Measured properties

Experiments find that LiIO3 (α, hexagonal, in the basal plane) has a thermal conductivity of 1.27 W/(m K).

Experiment gives SiO2 (quartz) a thermal conductivity of 8.79 W/(m K).

Experiments find that Fe (273 K) has a thermal conductivity of 87.9 W/(m K).

Experiment gives Ag (700 K) a thermal conductivity of 406.9 W/(m K).

Experiment gives Ag (99.999% pure, annealed, 80 K) a thermal conductivity of 420 W/(m K).

Experiments find that Cu (99.9% Cu, 573.15 K) has a thermal conductivity of 368 W/(m K).

Experiment gives Na2SO4(H2O)10 (solid) a thermal conductivity of 0.7 W/(m K).

Experiments find that SiC (ceramic, hot-pressed, 293 K) has a thermal conductivity of 100 W/(m K).

Experiments find that TiCoSb (F-43m, half-Heusler, 298 K) has a thermal conductivity of 24 W/(m K).

Experiment gives PbMoO4 (I41/a, same along a and c) a thermal conductivity of 1.5 W/(m K).

Experiments find that Al2O3 (ceramic, dense sintered, <1% foreign phase, 295 K) has a thermal conductivity of 30 W/(m K).

Experiments find that C (graphite, Acheson graphite, 973 K) has a thermal conductivity of 74.5 W/(m K).

Experiments find that C (diamond) has a thermal conductivity of 1500 W/(m K).

Experiments find that Ir (Fm-3m, fcc, 273 to 373 K) has a thermal conductivity of 146 W/(m K).

Experiments find that B (800 K) has a thermal conductivity of 9.6 W/(m K).

Experiments find that CaF2 (Fm-3m, fluorite, 366 K) has a thermal conductivity of 7.56 W/(m K).

Experiment gives Fe (high purity, 293 K) a thermal conductivity of 80 W/(m K).

Experiment gives CeO2 (1400 K) a thermal conductivity of 1.2 W/(m K).

Experiment gives Ti1.025S2 (lattice part, in-plane direction of sample, in the basal plane, 700 K) a thermal conductivity of 1.1 W/(m K).

Experiment gives C (graphite, pyrolytic graphite, in the basal plane, 173.2 K) a thermal conductivity of 3870 W/(m K).

Experiment gives Cu (nominal value of certified reference material, 293 K) a thermal conductivity of 375 W/(m K).

Experiments find that NiO (nonporous, 1273 K) has a thermal conductivity of 4.479 W/(m K).

Experiment gives MgO (highest-purity specimen, 100 K) a thermal conductivity of 260 W/(m K).

Experiments find that Ge (diamond, 300 K) has a thermal conductivity of 59.9 W/(m K).

Experiment gives TaB2 (hexagonal) a thermal conductivity of 21.35 W/(m K).

Experiments find that SnO2 (328 K) has a thermal conductivity of 30.4 W/(m K).

Experiment gives C (Fd-3m, diamond, isotopically enriched, reduced 13C, approximate, 298 K) a thermal conductivity of 3600 W/(m K).

Experiment gives C (graphite, pyrolytic, in the basal plane, 400 K) a thermal conductivity of 1460 W/(m K).

Experiment gives BeO (ceramic, 3-7% porosity, 373 K) a thermal conductivity of 200 W/(m K).

Experiment gives Si3N4 (ceramic, highest reported for sintered ceramic) a thermal conductivity of 177 W/(m K).

Experiment gives ZrB2 (ceramic, sample density 5.49 g/cm3, 523 K) a thermal conductivity of 55 W/(m K).

Experiment gives TiN (Fm-3m, NaCl type) a thermal conductivity of 19.26 W/(m K).